Measured properties

## TiO2 (P42/mnm, rutile, bulk, 373 K)
Experimental results
thermal conductivity: 6.5 W/(m K)

## KAlSi3O8 (polycrystal, sanidine, mineral aggregate, average over orientations, 298 K)
Experimental results
thermal conductivity: 1.6 W/(m K)

## MoS2 (film, three-layer, CVD grown, supported on substrate)
Experimental results
thermal conductivity: 34 W/(m K)

## CsI (CsCl type, 300 K)
Experimental results
thermal conductivity: 1.1 W/(m K)

## Al2O3 (ceramic, density 3.8 g/cm3, 373 K)
Experimental results
thermal conductivity: 30 W/(m K)

## Pt (573 K)
Experimental results
thermal conductivity: 76 W/(m K)

## KCr(SO4)2(H2O)12 (273 K)
Experimental results
thermal conductivity: 2.1 W/(m K)

## Pr (polycrystal, 600 K)
Experimental results
thermal conductivity: 16 W/(m K)

## SiC (ceramic, insulating ceramic with small BeO or B2O3 addition, highest value)
Experimental results
thermal conductivity: 270 W/(m K)

## ZrB2 (ceramic, 373 K)
Experimental results
thermal conductivity: 73 W/(m K)

## Al2O3 (ceramic, sample density 3.8 g/cm3, approximate, 373 K)
Experimental results
thermal conductivity: 30 W/(m K)

## KGd(WO4)2 (monoclinic, along c)
Experimental results
thermal conductivity: 3.4 W/(m K)